Experiments find that Tm (hexagonal, 293 K) has a density of 9.318 g/cm³.